formula	density (lab-measured) [g/cm³]
KO2 (tetragonal, 298 K)	2.15
MnO (Fm-3m, NaCl type)	5.4